Experimental results

Sm9.33(SiO4)6O2 (oxyapatite, 298 K) by measurement -> formation enthalpy -14600 kJ/mol
LaF3(H2O) by measurement -> formation enthalpy -1990 kJ/mol
MgO (291 K) by measurement -> formation enthalpy -610 kJ/mol
Mg7Si8O22(OH)2 (anthophyllite, 298 K) by measurement -> formation enthalpy -12100 kJ/mol
Fe2O3 (R-3c, hematite, 298.15 K) by measurement -> formation enthalpy -826 kJ/mol
CaS (298 K) by measurement -> formation enthalpy -465 kJ/mol
Na2WO4 (cubic, 298 K) by measurement -> formation enthalpy -1540 kJ/mol
Ta5Si3 by measurement -> formation enthalpy -335 kJ/mol
Cr7C3 by measurement -> formation enthalpy -190 kJ/mol
LiF (298 K) by measurement -> formation enthalpy -617 kJ/mol
Zn(CN)2 (cubic) by measurement -> formation enthalpy 90 kJ/mol
Sb2S3 (amorphous, orange form, 298 K) by measurement -> formation enthalpy -147 kJ/mol
Li2SO4 (298 K) by measurement -> formation enthalpy -1430 kJ/mol
NaF (cubic, 298 K) by measurement -> formation enthalpy -573 kJ/mol
SrCl2(H2O)6 (298.15 K) by measurement -> formation enthalpy -2630 kJ/mol
CrSi (298.15 K) by measurement -> formation enthalpy -60 kJ/mol
K2S2O8 (298 K) by measurement -> formation enthalpy -1920 kJ/mol
Ag2FeSnSe4 (second of two phase regions, 298 K) by measurement -> formation enthalpy -252 kJ/mol
PH4Br (298 K) by measurement -> formation enthalpy -128 kJ/mol
Bi2Te3 (hexagonal, 298 K) by measurement -> formation enthalpy -79 kJ/mol
CaCl2 (298 K) by measurement -> formation enthalpy -786 kJ/mol
Na2O (298 K) by measurement -> formation enthalpy -415 kJ/mol
GeS by measurement -> formation enthalpy -76 kJ/mol
PbO (yellow, orthorhombic, 298 K) by measurement -> formation enthalpy -217 kJ/mol
VCl2 (hexagonal) by measurement -> formation enthalpy -443 kJ/mol
MgSO4(H2O)7 (298 K) by measurement -> formation enthalpy -3380 kJ/mol
CaPb (298 K) by measurement -> formation enthalpy -120 kJ/mol
TaSi2 (hexagonal) by measurement -> formation enthalpy -119 kJ/mol
Mg(OH)2 (298.15 K) by measurement -> formation enthalpy -925 kJ/mol
UO2(NO3)2(H2O) (solid not well characterised, purity uncertain, 298.15 K) by measurement -> formation enthalpy -1660 kJ/mol
Ca2Fe2O5 (298 K) by measurement -> formation enthalpy -2130 kJ/mol
Pb3(PO4)2 (hexagonal, 298 K) by measurement -> formation enthalpy -2600 kJ/mol